Values from experiment

When BeO (density 3010 kg/m3, fully dense, 673 K) is measured, the thermal conductivity is 93 W/(m K). When HfB2 (ceramic, hot-pressed at 2000 C, no additive, 473 K) is measured, the thermal conductivity is 100 W/(m K). When PtSe2 (119 nm thick flake, from Eg mode, in the basal plane) is measured, the thermal conductivity is 39 W/(m K). Researchers measured Ta (Im-3m, bcc, 300 K) and found that its thermal conductivity is 61 W/(m K). When Cr (at STP) is measured, the thermal conductivity is 91 W/(m K). Researchers measured Ru2Si3 (300 K) and found that its thermal conductivity is 2 W/(m K). When BeO (ceramic, 303 K) is measured, the thermal conductivity is 264 W/(m K). Researchers measured C (diamond, high-pressure diamond) and found that its thermal conductivity is 2000 W/(m K).